## UO2 (Fm-3m, fluorite, 298 K)
Experimental results
thermal conductivity: 8.4 W/(m K)

## CsBr (224 K)
Experimental results
thermal conductivity: 1.21 W/(m K)

## Mg2Al4Si5O18 (ceramic, cordierite, substrate ceramic, 298 K)
Experimental results
thermal conductivity: 2 W/(m K)

## Al2O3 (ceramic, 99.5% Al2O3, 298 K)
Experimental results
thermal conductivity: 31.4 W/(m K)

## Mo (1273 K)
Experimental results
thermal conductivity: 98.9 W/(m K)

## U0.8Pu0.2O2 (2272 K)
Experimental results
thermal conductivity: 1.8 W/(m K)

## Cu (fcc)
Experimental results
thermal conductivity: 401 W/(m K)

## H2O (ice Ih, 93.15 K)
Experimental results
thermal conductivity: 7 W/(m K)